Measured properties

By experiment, one obtains for HfN (298.15 K) a formation enthalpy of -369.2 kJ/mol. By experiment, one obtains for MgSiO3 (clinoenstatite, 298.15 K) a formation enthalpy of -1545 kJ/mol. Measurements on SnS (herzenbergite, 298 K) yield a formation enthalpy of -106.5 kJ/mol. By experiment, one obtains for CoH0.5 (298 K) a formation enthalpy of 7.5 kJ/mol. Measurements on Li5Sn2 (δ) yield a formation enthalpy of -282 kJ/mol. By experiment, one obtains for Ni(OH)3 (298 K) a formation enthalpy of -669 kJ/mol. Measurements on BaO (Fm-3m, rock-salt, 298 K) yield a formation enthalpy of -556.6 kJ/mol. Measurements on Na2B4O7 (298 K) yield a formation enthalpy of -3290 kJ/mol. By experiment, one obtains for NiBr2(H2O)3 (298 K) a formation enthalpy of -1146.4 kJ/mol. By experiment, one obtains for Na2CrO4 (298 K) a formation enthalpy of -1329 kJ/mol. By experiment, one obtains for NbO2 (298 K) a formation enthalpy of -795 kJ/mol. Measurements on MgSO4(H2O) (C2/c, kieserite, 298 K) yield a formation enthalpy of -1610 kJ/mol. Measurements on TiBr4 (SnBr4 type) yield a formation enthalpy of -618 kJ/mol. Measurements on TeBr4 (298.15 K) yield a formation enthalpy of -190.4 kJ/mol. Measurements on MnWO4 (298 K) yield a formation enthalpy of -1306 kJ/mol. Measurements on LiCl (298 K) yield a formation enthalpy of -408.6 kJ/mol. By experiment, one obtains for As2Se3 (recalculated with newer auxiliary data, uncertainty 10 kJ/mol, 298.15 K) a formation enthalpy of -94 kJ/mol. By experiment, one obtains for LiBO2 (298.15 K) a formation enthalpy of -1019.2 kJ/mol. By experiment, one obtains for VC (Fm-3m, B1, 298 K) a formation enthalpy of -105.1 kJ/mol. By experiment, one obtains for Na4UO5 (298.15 K) a formation enthalpy of -2457 kJ/mol. By experiment, one obtains for Tl2S (298 K) a formation enthalpy of -97.1 kJ/mol. By experiment, one obtains for AgI (II, 298 K) a formation enthalpy of -62.38 kJ/mol. By experiment, one obtains for PrH2 (298 K) a formation enthalpy of -200 kJ/mol. By experiment, one obtains for BeO (298 K) a formation enthalpy of -599.13 kJ/mol.